Laboratory data

In the laboratory, Al2O3 (PEALD Al2O3, with GaN, GaN's edge is higher) shows a size of the valence band offset of 2.1 eV.
According to lab measurements, GaN (film, GaN grown on InN, c-plane sapphire, with InN, InN's edge is higher) has a size of the valence band offset of 0.59 eV.
According to lab measurements, ZnSe (film, (100) face, Zn-rich interface, 3 A ZnSe overlayer, with GaAs, GaAs's edge is higher) has a size of the valence band offset of 1.2 eV.
According to lab measurements, InN (P63mc, (0001) face, wurtzite, with AlN) has a size of the valence band offset of 1.8 eV.
In the laboratory, MgO (film, plasma-enhanced MBE film, with GaN, GaN's edge is higher) shows a size of the valence band offset of 1.1 eV.
According to lab measurements, CdS (with Si) has a size of the valence band offset of 1.6 eV.
According to lab measurements, La2O3 (film, MBE film, with GaN, GaN's edge is higher) has a size of the valence band offset of 1.9 eV.
According to lab measurements, Al2O3 (In2O3 is Sn-doped, with In2O3, Al2O3's edge is higher) has a size of the valence band offset of 0.2 eV.
In the laboratory, GaN (P63mc, film, (0001) face, wurtzite, with AlN, GaN's edge is higher) shows a size of the valence band offset of 0.8 eV.
In the laboratory, AlN (P63mc, (0001) face, wurtzite, with GaN) shows a size of the valence band offset of 0.8 eV.
According to lab measurements, SiO2 (amorphous, film, (100) face, conventional thermal oxide on Si(100), with Si) has a size of the valence band offset of 4.7 eV.
According to lab measurements, GaAs ((100) face, Ga-rich initial GaAs surface, sputter-annealed, with Ge) has a size of the valence band offset of 0.55 eV.
According to lab measurements, InN (listed as InN/AlN, c-sapphire substrate, with AlN) has a size of the valence band offset of 1.7 eV.
In the laboratory, CdS (Si overlayer on f substrate, with Si, Si's edge is higher) shows a size of the valence band offset of 1.6 eV.
In the laboratory, GeO2 (with Ge, Ge's edge is higher) shows a size of the valence band offset of 3.8 eV.
In the laboratory, GaAs (with InAs, InAs's edge is higher) shows a size of the valence band offset of 0.17 eV.
According to lab measurements, HfO2 (amorphous, film, approximate, with SiC) has a size of the valence band offset of 1.7 eV.
According to lab measurements, GaAs (with In0.5Ga0.5P) has a size of the valence band offset of 0.3 eV.
In the laboratory, ZnSe (with GaAs, GaAs's edge is higher) shows a size of the valence band offset of 1.1 eV.
According to lab measurements, ZnTe (with Ge, Ge's edge is higher) has a size of the valence band offset of 0.98 eV.
According to lab measurements, CuBr (with GaAs, GaAs's edge is higher) has a size of the valence band offset of 0.85 eV.
According to lab measurements, HfO2 (with GaAs, GaAs's edge is higher) has a size of the valence band offset of 2 eV.
In the laboratory, Al0.48In0.52As (with In0.53Ga0.47As, In0.53Ga0.47As's edge is higher) shows a size of the valence band offset of 0.2 eV.
According to lab measurements, GaAs ((111) face, InN on GaAs(111), type II, with InN) has a size of the valence band offset of 0.94 eV.